{"formula": "RbSr2Br5 (2.5% Eu-doped)", "source": "experimental", "melting point [°C]": 593}
{"formula": "Sr0.75Ba0.25Nb2O6", "source": "experimental", "melting point [°C]": 1500}
{"formula": "Gd2Hf2O7 (Fd-3m, pyrochlore, congruent)", "source": "experimental", "melting point [°C]": 2440}
{"formula": "Ba3BiB3O9 (incongruent)", "source": "experimental", "melting point [°C]": 827}
{"formula": "Pb3(PO4)2 (approximate)", "source": "experimental", "melting point [°C]": 1010}
{"formula": "K2Cr2O7", "source": "experimental", "melting point [°C]": 398}
{"formula": "V (cubic)", "source": "experimental", "melting point [°C]": 1890}
{"formula": "FeS (troilite)", "source": "experimental", "melting point [°C]": 1200}